Cs4P4O8S4 | measured | unit cell a = 7.784 Å, b = 7.889 Å, c = 8.61 Å
Ca0.5Si10.5Al1.5O0.5N15.5 (P31c, α'-sialon (α-Si3N4 type)) | measured | unit cell a = 7.82 Å, c = 5.68 Å
BiB3O6 | measured | unit cell a = 7.12 Å
GdCu0.75Ni0.25 (FeB type) | measured | unit cell a = 7.03 Å, b = 4.212 Å, c = 5.49 Å
VO (Fm-3m, rock-salt) | measured | unit cell a = 4.108 Å
NiSO4(H2O)7 (orthorhombic) | measured | unit cell a = 11.86 Å, b = 12.08 Å, c = 6.81 Å
TiO2 (P42/mnm, rutile) | measured | unit cell a = 4.58 Å, c = 2.95 Å
K2LiPdF6 (Fm-3m, cubic) | measured | unit cell a = 8.154 Å
TcF5 (orthorhombic) | measured | unit cell b = 5.8 Å
UGeS (P4/nmm, powder, PbFCl type) | measured | unit cell a = 3.82 Å, c = 8.323 Å
Ca2FeAl2(SiO4)(Si2O7)O(OH) (epidote) | measured | unit cell a = 8.96 Å, b = 5.63 Å
Sn3Pb6Sb3FeS16 (potosiite, pseudo-hexagonal subcell, triclinic) | measured | unit cell b = 3.7 Å